| formula | Néel temperature [K], lab-measured |
|---|---|
| TbMnO3 | 42 |
| CoO (MgO type) | 292 |
| MnCl2 | 1.96 |
| DyCu2Si2 (I4/mmm, ThCr2Si2 type) | 10.9 |
| Mn5Ge2 (hexagonal, B8_2 type, high-temperature phase, composition Mn2.6Ge) | 480 |
| Fe0.716Mg0.284Cl2 | 13.6 |
| Yb2O2S | 2.65 |
| Cr1.4Fe0.6O3 | 222 |
| UO2 (Fm-3m, fluorite) | 30.2 |
| FeWO4 (ferberite) | 76 |
| NiSO4 (Cmcm, orthorhombic) | 37 |
| GdZn2 (Imma, KHg2 type, metamagnetic) | 68 |
| Cr (Im-3m, bcc) | 311 |
| Li0.5Ga0.5Cr2S4 | 14 |
| RbMnCl3 | 92 |
| V2O3 (Cr2O3 type) | 168.8 |